{"formula": "Mg2GeO4 (Pnma, olivine, to spinel structure, 1213 K)", "source": "measured", "transition pressure [kbar]": 5.7}
{"formula": "Bi (III, to Bi V, increasing pressure, revised pressure scale)", "source": "measured", "transition pressure [kbar]": 74}
{"formula": "SiO2 (coesite, to stishovite, 1273 K)", "source": "measured", "transition pressure [kbar]": 94}
{"formula": "K2CrO4 (δ, to ε, 273 K)", "source": "measured", "transition pressure [kbar]": 94.8}
{"formula": "GaAs (approximate, 298 K)", "source": "measured", "transition pressure [kbar]": 180}
{"formula": "ZnSe (to metallic phase, increasing pressure, preliminary, specimen purity unclear)", "source": "measured", "transition pressure [kbar]": 139}
{"formula": "SrMnO3 (SrMnO3-I, to SrMnO3-II, with heating)", "source": "measured", "transition pressure [kbar]": 50}
{"formula": "Pr (valence transition with 19% volume collapse, 300 K)", "source": "measured", "transition pressure [kbar]": 212}
{"formula": "TlI (Pm-3m, CsCl type, to orthorhombic structure, decreasing pressure, hysteresis, 298 K)", "source": "measured", "transition pressure [kbar]": 1.1}
{"formula": "MnF2 (orthorhombic rutile-related, to distorted fluorite, tetragonal; approximate, 298 K)", "source": "measured", "transition pressure [kbar]": 20}
{"formula": "CeSb (Fm-3m, NaCl type (B1), to distorted CsCl type (B2*))", "source": "measured", "transition pressure [kbar]": 85}
{"formula": "Ge (semiconductor to metal, more close-packed structure, approximate)", "source": "measured", "transition pressure [kbar]": 100}
{"formula": "Tl (P63/mmc, hcp, to unspecified high-pressure form, 298 K)", "source": "measured", "transition pressure [kbar]": 37}
{"formula": "Te (lower-pressure transition of two, 298 K)", "source": "measured", "transition pressure [kbar]": 40.1}
{"formula": "Ba (I, to Ba II, equilibrium, 298 K)", "source": "measured", "transition pressure [kbar]": 55.3}
{"formula": "Ba (higher-pressure resistance transition, 298 K)", "source": "measured", "transition pressure [kbar]": 130}
{"formula": "Fe2SiO4 (Pnma, olivine, to spinel, 1273 K)", "source": "measured", "transition pressure [kbar]": 51}
{"formula": "ZnSe (to metallic phase, increasing pressure)", "source": "measured", "transition pressure [kbar]": 134}
{"formula": "As2Se3 (amorphous, to high-pressure amorphous phase, reversible, 298 K)", "source": "measured", "transition pressure [kbar]": 10}
{"formula": "HgSe (cubic, to hexagonal semiconducting structure, approximate, 298 K)", "source": "measured", "transition pressure [kbar]": 10}
{"formula": "SmS (approximate; from divalent state to mixed-valence state)", "source": "measured", "transition pressure [kbar]": 6}
{"formula": "CdTe (F-43m, zinc blende, to NaCl structure, increasing pressure)", "source": "measured", "transition pressure [kbar]": 39}
{"formula": "SmS (black, to collapsed gold intermediate-valence phase, isostructural)", "source": "measured", "transition pressure [kbar]": 6.5}
{"formula": "Mg2SiO4 (forsterite, to beta phase, 1273 K)", "source": "measured", "transition pressure [kbar]": 120}